Q: What spontaneous polarisation has been measured for Ba0.27Sr0.73Nb2O6 (300 K)?
A: 19.5 μC/cm².

Q: What spontaneous polarisation has been measured for Cd2Nb2O7 (pyrochlore type, approximate, 88 K)?
A: 6 μC/cm².

Task: give the experimental result for Zn0.94Li0.06O (P63mc, ceramic, wurtzite, corrected for preferred orientation of ceramic, along c).
Answer: spontaneous polarisation 0.9 μC/cm²

Task: give the experimental result for PbIn0.135Mg0.1367Nb0.4083Ti0.32O3 (rhombohedral, remanent, single-domain state, along [111], 298 K).
Answer: spontaneous polarisation 48 μC/cm²

Q: What spontaneous polarisation has been measured for Pb0.94La0.06(Zr0.65Ti0.35)0.985O3 (ceramic, rhombohedral perovskite, PLZT 6/65/35)?
A: 45 μC/cm².

Q: What spontaneous polarisation has been measured for BiFeO3 (R3c, R3c rhombohedral perovskite, remanent, approximate, pseudocubic direction, along [111])?
A: 100 μC/cm².

Q: What spontaneous polarisation has been measured for KNO3 (along c, 393 K)?
A: 8 μC/cm².

Q: What spontaneous polarisation has been measured for K0.16Na0.84NbO3 (film, remanent polarisation)?
A: 22 μC/cm².

Task: give the experimental result for Pb(Mg0.33Nb0.67)O3 (143 K).
Answer: spontaneous polarisation 14 μC/cm²

Q: What spontaneous polarisation has been measured for BaTiO3 (film, polycrystalline film, 0.2 um grain size, 298 K)?
A: 3.1 μC/cm².

Q: What spontaneous polarisation has been measured for LiKSr4Nb10O30?
A: 28 μC/cm².

Task: give the experimental result for KH2AsO4 (maximum value, below Curie temperature).
Answer: spontaneous polarisation 5 μC/cm²